Iron sulfarsenide (FeAsS) and RuAsS have bandgaps of 0.78 and 1.2 eV, respectively. The bandgap of Tl₃AsS₄ is about 1.8 eV. Ruthenium diarsenide (RuAs₂) has a bandgap of 0.8 eV.